{"formula": "RbF", "source": "measured", "melting point [°C]": 775}
{"formula": "NaAlSi3O8 (analbite)", "source": "measured", "melting point [°C]": 1120}
{"formula": "YCrO3", "source": "measured", "melting point [°C]": 2290}
{"formula": "Mg2Si2O6 (Pbcn, protoenstatite, incongruent, to forsterite plus liquid)", "source": "measured", "melting point [°C]": 1560}
{"formula": "GdCl3", "source": "measured", "melting point [°C]": 608}
{"formula": "Y2O3", "source": "measured", "melting point [°C]": 2420}
{"formula": "H3AsO4(H2O)0.5", "source": "measured", "melting point [°C]": 36}
{"formula": "Rb3Al2F9 (incongruent)", "source": "measured", "melting point [°C]": 560}
{"formula": "MoC (melting or dissociation, not distinguished)", "source": "measured", "melting point [°C]": 2700}
{"formula": "BaSO4 (approximate)", "source": "measured", "melting point [°C]": 1580}
{"formula": "TiN (Fm-3m, NaCl type, congruent, approximate, at 47.4 at.% N, under pressure above about 1 MPa)", "source": "measured", "melting point [°C]": 3290}
{"formula": "Ca2MgSi2O7 (akermanite, synthetic)", "source": "measured", "melting point [°C]": 1460}
{"formula": "Na2SO4", "source": "measured", "melting point [°C]": 880}
{"formula": "Ta2C (hexagonal)", "source": "measured", "melting point [°C]": 3400}
{"formula": "CO2 (solid, triple point, above ambient pressure)", "source": "measured", "melting point [°C]": -57}
{"formula": "Na2SO4(H2O)10 (incongruent, dissolves in its water of hydration)", "source": "measured", "melting point [°C]": 32}